As measured, ErFeO3 (orthorhombic) is found to have a unit cell of a = 5.267 Å, b = 5.581 Å, c = 7.593 Å. Gd2Ni7 (P63/mmc, powder, Ce2Ni7 type) was studied experimentally, and its unit cell equals a = 4.953 Å, c = 24.21 Å. As measured, ZrC (polycrystal, 11.7 wt% C including 0.18 free carbon) is found to have a unit cell of a = 4.699 Å. As measured, InGaMnO4 (R-3m, (1,1)-type) is found to have a unit cell of c = 26.55 Å.